Reported measurements

As measured, CaLa0.5Y0.5MnTiO6 (distorted perovskite, pseudocell referred to perovskite subcell, a = c, 298 K) is found to have a unit cell of a = 3.87 Å, b = 3.82 Å, c = 3.87 Å.

ScCo4B was studied experimentally, and its unit cell equals a = 4.9 Å, c = 6.96 Å.

As measured, Cd5(VO4)3I (P63/m, apatite) is found to have a unit cell of a = 10.31 Å, c = 6.5 Å.

PuP (Fm-3m, NaCl type) was studied experimentally, and its unit cell equals a = 5.65 Å.

Y0.4Lu0.6Ba2Cu3O7 (ceramic, oxygen content 7-delta, 298 K) was studied experimentally, and its unit cell equals a = 3.81 Å, b = 3.88 Å, c = 11.67 Å.

As measured, Pb4Gd6Si6O24(OH)2 (apatite, hydrothermally synthesized) is found to have a unit cell of a = 9.72 Å, c = 6.99 Å.

As measured, Pb7As9S20 (rathite I) is found to have a unit cell of a = 25.1 Å, b = 7.91 Å, c = 8.46 Å.

As measured, RuNb (P4/mmm, β' martensite, tetragonal, intermediate-temperature phase) is found to have a unit cell of a = 3.11 Å.

As measured, Na2UF6 (β2) is found to have a unit cell of a = 5.95 Å, c = 3.73 Å.

As measured, NaBH4 (cubic) is found to have a unit cell of a = 6.14 Å.

Pb(Zn0.333Nb0.667)0.2(Zr0.5Ti0.5)0.8O3 (ceramic, tetragonal perovskite, undoped, coexists with rhombohedral phase) was studied experimentally, and its unit cell equals a = 3.99 Å, c = 4.02 Å.

As measured, CuF2 (distorted rutile) is found to have a unit cell of a = 3.32 Å, b = 4.54 Å, c = 4.59 Å.